Researchers measured KNbO3 (Amm2, orthorhombic perovskite) and found that its density is 4.62 g/cm³. Researchers measured BaCr8O13 (hexagonal, 288 K) and found that its density is 5.4 g/cm³. Researchers measured Al2O3 (R-3c, corundum, 298 K) and found that its density is 4.02 g/cm³. When GdB66 (cubic, theoretical density) is measured, the density is 2.68 g/cm³. When W (1373 K) is measured, the density is 18.982 g/cm³. When MoO2F2 (298 K) is measured, the density is 3.494 g/cm³. Researchers measured CaZnAsO4(OH) (P212121, austinite, calculated from lattice constants) and found that its density is 4.37 g/cm³. When Ta4AlC3 (β (413 MAX phase), theoretical density from lattice parameters) is measured, the density is 13.2 g/cm³. When AgAsS2 (C2/c, smithite, calculated from X-ray cell) is measured, the density is 4.93 g/cm³. Researchers measured MgAl2O4 (spinel, 298 K) and found that its density is 3.578 g/cm³. When PdB2O4 (I-42d, CuB2O4 type, calculated from lattice parameters) is measured, the density is 4.92 g/cm³. Researchers measured HoB12 (cubic) and found that its density is 4.67 g/cm³. When PtSi (Pnma, MnP type) is measured, the density is 12.4 g/cm³. When Pt0.947W0.053 is measured, the density is 21.3 g/cm³. When Al12V8O37(H2O)30 (satpaevite, specific gravity) is measured, the density is 2.4 g/cm³. When AlI3 is measured, the density is 3.95 g/cm³. Researchers measured Eu (cubic) and found that its density is 5.24 g/cm³. When Gd (bcc) is measured, the density is 7.8 g/cm³. When MgCl2(H2O)6 (monoclinic) is measured, the density is 1.57 g/cm³. When Al2O3 (trigonal) is measured, the density is 4 g/cm³. When NH4Ga(SO4)2(H2O)12 (alum) is measured, the density is 1.777 g/cm³. Researchers measured NaCl (Fm-3m, halite, from specific gravity, pure material) and found that its density is 2.16 g/cm³. When Cu3BiS3 (synthetic, fused; specific gravity) is measured, the density is 5.9 g/cm³. Researchers measured Na3AsO4(H2O)12 and found that its density is 1.762 g/cm³. Researchers measured TiC0.921 (Fm-3m, NaCl type) and found that its density is 4.92 g/cm³. Researchers measured K2S (cubic) and found that its density is 1.75 g/cm³. When K2Pd(SO3)2(H2O) is measured, the density is 3.05 g/cm³. Researchers measured DyH2 (Fm-3m, fluorite) and found that its density is 7.76 g/cm³. When Ti (293 K) is measured, the density is 4.541 g/cm³. When Cu (oxygen-free, 99.95% Cu) is measured, the density is 8.94 g/cm³. When SiO2 (amorphous, synthetic fused silica) is measured, the density is 2.2 g/cm³. Researchers measured Nb3O7F (Cmmm, orthorhombic, calculated from X-ray cell) and found that its density is 4.37 g/cm³.